{"formula": "Cu2O (300 K)", "source": "lab-measured", "thermal conductivity [W/(m K)]": 5.6}
{"formula": "MgO (300 K)", "source": "lab-measured", "thermal conductivity [W/(m K)]": 59}
{"formula": "Sb (film, thin film)", "source": "lab-measured", "thermal conductivity [W/(m K)]": 13}
{"formula": "MgAl2O4 (Fd-3m, ceramic, spinel, 473 K)", "source": "lab-measured", "thermal conductivity [W/(m K)]": 15.7}
{"formula": "Ni (film, electrodeposited)", "source": "lab-measured", "thermal conductivity [W/(m K)]": 58.608}
{"formula": "Cr2O3 (bulk, 296 K)", "source": "lab-measured", "thermal conductivity [W/(m K)]": 33}
{"formula": "Bi (373 K)", "source": "lab-measured", "thermal conductivity [W/(m K)]": 7.242}
{"formula": "TlSbTe2 (R-3m, α-NaFeO2 type, lattice part)", "source": "lab-measured", "thermal conductivity [W/(m K)]": 0.6}
{"formula": "TiS2 (P-3m1, CdI2 type, lattice part, near-stoichiometric, along c, 300 K)", "source": "lab-measured", "thermal conductivity [W/(m K)]": 4.21}
{"formula": "NaCl (polycrystal, pressed at 8000 atm, 273 K)", "source": "lab-measured", "thermal conductivity [W/(m K)]": 7.1}
{"formula": "SiC (ceramic, dense, fine-grained, typical value, 773 K)", "source": "lab-measured", "thermal conductivity [W/(m K)]": 65}
{"formula": "Nb2AlC (lattice part, Wiedemann-Franz electronic part subtracted, 298 K)", "source": "lab-measured", "thermal conductivity [W/(m K)]": 10}
{"formula": "Fe (573 K)", "source": "lab-measured", "thermal conductivity [W/(m K)]": 55.4}
{"formula": "BeO (ceramic, 300 K)", "source": "lab-measured", "thermal conductivity [W/(m K)]": 170}
{"formula": "Yb0.05Y0.95AlO3 (along b, 150 K)", "source": "lab-measured", "thermal conductivity [W/(m K)]": 15.3}
{"formula": "W (wire)", "source": "lab-measured", "thermal conductivity [W/(m K)]": 163.3}
{"formula": "TiB2 (ceramic, hot-pressed at 1700 C, no additive, 298 K)", "source": "lab-measured", "thermal conductivity [W/(m K)]": 68.2}
{"formula": "MgAl2O4 (spinel, 244 K)", "source": "lab-measured", "thermal conductivity [W/(m K)]": 17.2}
{"formula": "V (Im-3m, bcc, 973 K)", "source": "lab-measured", "thermal conductivity [W/(m K)]": 35.1}
{"formula": "SiC (ceramic, recrystallized, 1589 K)", "source": "lab-measured", "thermal conductivity [W/(m K)]": 11.7}
{"formula": "Ti0.968Nb0.032O2 (I41/amd, film, anatase, 300 nm polycrystalline sputtered film, through-thickness, electrical conductivity below 3 S/m)", "source": "lab-measured", "thermal conductivity [W/(m K)]": 4}
{"formula": "CoSb3 (skutterudite, approximate)", "source": "lab-measured", "thermal conductivity [W/(m K)]": 10}
{"formula": "PbTe (250 K)", "source": "lab-measured", "thermal conductivity [W/(m K)]": 2.5}
{"formula": "Zr0.5Hf0.5NiSn (F-43m, half-Heusler, MgAgAs type, annealed, 298 K)", "source": "lab-measured", "thermal conductivity [W/(m K)]": 4.3}
{"formula": "C (graphite, pyrolytic, in the basal plane, 2000 K)", "source": "lab-measured", "thermal conductivity [W/(m K)]": 261}
{"formula": "Zr0.5Hf0.5CoSn0.2Sb0.8 (F-43m, half-Heusler, lattice part, before nanostructuring by ball milling, 700 K)", "source": "lab-measured", "thermal conductivity [W/(m K)]": 3.7}
{"formula": "Ni (973 K)", "source": "lab-measured", "thermal conductivity [W/(m K)]": 66}
{"formula": "Th (373 K)", "source": "lab-measured", "thermal conductivity [W/(m K)]": 54.73}
{"formula": "SiO2 (quartz, rough average value, in the basal plane)", "source": "lab-measured", "thermal conductivity [W/(m K)]": 6.75}
{"formula": "SiC (ceramic, commercial sintered substrate)", "source": "lab-measured", "thermal conductivity [W/(m K)]": 270}
{"formula": "Mo2B5 (approximate, 1173 K)", "source": "lab-measured", "thermal conductivity [W/(m K)]": 27}
{"formula": "W (1900 K)", "source": "lab-measured", "thermal conductivity [W/(m K)]": 109}